Values from experiment

Researchers measured Be (polycrystal, preferred literature value) and found that its work function is 5.1 eV.
When W ((011) face) is measured, the work function is 5.26 eV.
Researchers measured Pr (polycrystal, preferred literature value) and found that its work function is 2.7 eV.
Researchers measured Th (polycrystal, Richardson plot value, fitted with A) and found that its work function is 3.38 eV.
Researchers measured Si (n-type) and found that its work function is 4.85 eV.
When W (Richardson constant phi_0, extrapolated to 0 K) is measured, the work function is 4.52 eV.
When Sr (average of many determinations) is measured, the work function is 2.35 eV.
When Sm2O3 (apparent (Richardson) work function, pulsed emission) is measured, the work function is 3.32 eV.
When Ge ((111) face, cleaved surface, 300 K) is measured, the work function is 4.8 eV.
When LaB6 (cubic hexaboride, Richardson work function, hot cathode surface) is measured, the work function is 2.66 eV.
Researchers measured Ca24Al28O64 (C12A7 electride) and found that its work function is 2.4 eV.
When Sb2Te3 (bulk material) is measured, the work function is 4.45 eV.
Researchers measured Ge and found that its work function is 4.8 eV.
When Ni (measured in UHV) is measured, the work function is 5.1 eV.
Researchers measured Rb (value at 0 K) and found that its work function is 2.15 eV.
When Ta (Im-3m, (100) face, bcc) is measured, the work function is 4.15 eV.
Researchers measured Te (hexagonal) and found that its work function is 4.72 eV.
Researchers measured Al (measured in UHV) and found that its work function is 4.17 eV.
When C (film, graphite, colloidal graphite coating, not atomically clean, 298 K) is measured, the work function is 4.7 eV.
Researchers measured W ((112) face, Richardson work function, from slope of Richardson plot) and found that its work function is 4.8 eV.
When Sr (Fm-3m, fcc) is measured, the work function is 2.59 eV.
When K is measured, the work function is 2.23 eV.
When Cs (approximate) is measured, the work function is 1.94 eV.
Researchers measured MgO (effective work function at T, 1400 K) and found that its work function is 4.4 eV.